Measured properties

[lab-measured] KO2 (298.15 K): heat capacity = 78 J/(mol K)
[lab-measured] P (white, cubic, 293 K): heat capacity = 23 J/(mol K)
[lab-measured] Ag (mean over the temperature range, 273 to 373 K): heat capacity = 25 J/(mol K)
[lab-measured] Zn (mean over 0-100 C, 273 to 373 K): heat capacity = 25 J/(mol K)
[lab-measured] TaC (294.5 K): heat capacity = 37 J/(mol K)
[lab-measured] Au (298.15 K): heat capacity = 25 J/(mol K)
[lab-measured] RuO2 (298 K): heat capacity = 56 J/(mol K)
[lab-measured] NiSe (298 K): heat capacity = 53 J/(mol K)
[lab-measured] NbN (298.15 K): heat capacity = 39 J/(mol K)
[lab-measured] Cu (mean over the temperature range, 273 to 373 K): heat capacity = 25 J/(mol K)
[lab-measured] Be2SiO4 (phenacite, 298 K): heat capacity = 92 J/(mol K)
[lab-measured] S (monoclinic (S II, β), 299 K): heat capacity = 24 J/(mol K)
[lab-measured] Cu (polycrystal, fire-refined tough pitch copper, 99.88% Cu, 293 K): heat capacity = 24 J/(mol K)
[lab-measured] La0.75Sr0.25MnO3 (298 K): heat capacity = 125 J/(mol K)
[lab-measured] Os (cph, 273 K): heat capacity = 25 J/(mol K)
[lab-measured] Al2SiO5 (sillimanite, 298 K): heat capacity = 124 J/(mol K)
[lab-measured] SnCl2 (298.15 K): heat capacity = 78 J/(mol K)
[lab-measured] FeCo2O4 (298 K): heat capacity = 143 J/(mol K)
[lab-measured] Al2SiO5 (sillimanite, 298 K): heat capacity = 122 J/(mol K)
[lab-measured] Tc (P63/mmc, hcp): heat capacity = 24 J/(mol K)
[lab-measured] C (diamond, 298 K): heat capacity = 6.1 J/(mol K)
[lab-measured] Al (300 K): heat capacity = 24 J/(mol K)
[lab-measured] InCl (298 K): heat capacity = 52 J/(mol K)
[lab-measured] As2S3 (P21/c, orpiment, 298.15 K): heat capacity = 116 J/(mol K)
[lab-measured] AlCl3 (from polynomial fit to data, 298 K): heat capacity = 93 J/(mol K)
[lab-measured] AgI (F-43m, zincblende, 300 K): heat capacity = 54 J/(mol K)
[lab-measured] AlN (ceramic, commercial sintered grade): heat capacity = 27 J/(mol K)
[lab-measured] PbO2 (298 K): heat capacity = 65 J/(mol K)
[lab-measured] ZrSiO4 (zircon): heat capacity = 92 J/(mol K)
[lab-measured] P4S3 (Pnma, 298 K): heat capacity = 163 J/(mol K)
[lab-measured] MgO (Fm-3m, periclase, rock salt type): heat capacity = 39 J/(mol K)
[lab-measured] Al23O27N5 (295 K): heat capacity = 941 J/(mol K)